Measured properties

According to lab measurements, PtTi has a melting point of 1830 °C.
In the laboratory, ScB2 (congruent, from assessed provisional phase diagram) shows a melting point of 2250 °C.
According to lab measurements, ZrN (cubic) has a melting point of 2980 °C.
According to lab measurements, BeCl2 has a melting point of 413 °C.
According to lab measurements, Lu2O3 (approximate) has a melting point of 2500 °C.
According to lab measurements, Mg(NO3)2(H2O)6 (monoclinic) has a melting point of 90 °C.
According to lab measurements, HgI2 (β (yellow, orthorhombic)) has a melting point of 259 °C.
According to lab measurements, TeI4 (in vacuum) has a melting point of 280 °C.
In the laboratory, ZnFe2O4 shows a melting point of 1590 °C.
According to lab measurements, Pb6Sb10S21 (incongruent) has a melting point of 582 °C.
According to lab measurements, Cu4Sn3S8 (incongruent) has a melting point of 790 °C.
In the laboratory, Te (gray) shows a melting point of 450 °C.
According to lab measurements, HfC (Fm-3m, NaCl type) has a melting point of 3906 °C.
In the laboratory, SrAl4 (congruent) shows a melting point of 1040 °C.
According to lab measurements, Cs (rounded to nearest 10 C) has a melting point of 30 °C.
According to lab measurements, Ga (approximate value) has a melting point of 30 °C.
In the laboratory, Cs2CdP2Se6 (monoclinic, congruent) shows a melting point of 773 °C.
According to lab measurements, USi3 (incongruent) has a melting point of 1510 °C.
In the laboratory, H2O (ice, in contact with air at standard atmospheric pressure) shows a melting point of 0 °C.
In the laboratory, Mg2WO5 (monoclinic) shows a melting point of 1460 °C.
In the laboratory, WSi2 (tetragonal) shows a melting point of 2160 °C.
In the laboratory, ZnS (Ag-activated scintillator) shows a melting point of 1850 °C.
In the laboratory, FeCl3 (R-3, melts with decomposition) shows a melting point of 303.9 °C.
According to lab measurements, Hg2Cl2 has a melting point of 539 °C.